{"formula": "Ti (film, at 532 nm, 298 K)", "source": "experimental", "refractive index": 1.9}
{"formula": "K2CO3 (P21/c, at 589 nm, monoclinic, greatest principal value)", "source": "experimental", "refractive index": 1.541}